[experimental] CuIn0.52Al0.48Se2 (film): optical gap = 1.7 eV
[experimental] Sb2S3 (approximate absorption edge of solar cell absorber, 298 K): optical gap = 1.7 eV
[experimental] TiO2 (I41/amd, powder, anatase, commercial powder, undoped, diffuse reflectance): optical gap = 3.2 eV
[experimental] Sb2Se3 (film, direct, hydrazine solution-processed, UV-vis transmission): optical gap = 1.1 eV
[experimental] CuSbS2 (film, ALD-grown polycrystalline film, annealed at 225 C, p-type): optical gap = 1.6 eV
[experimental] La2O3 (approximate value, optical): optical gap = 5.5 eV
[experimental] CuGaSe2 (film, Cu-poor solar cell absorber, 21-23 at.% Cu, EQE edge fit): optical gap = 1.7 eV
[experimental] CuInSe2 (I-42d, film, chalcopyrite, direct, laser-annealed Cu/In/Se layers, optical absorptance): optical gap = 0.9 eV
[experimental] Si (amorphous, 300 K): optical gap = 1.6 eV
[experimental] ZnO (P63mc, film, wurtzite, direct, pulsed laser deposited at 450 °C, 5 Hz, Tauc plot): optical gap = 3.1 eV
[experimental] Ba0.7Sr0.3TiO3 (film, direct allowed, grain size 10.8 nm, annealed at 750 C, Tauc plot): optical gap = 4.0 eV
[experimental] Si (amorphous, film, a-Si:H, hydrogenated, undoped, 13 MHz glow discharge): optical gap = 1.8 eV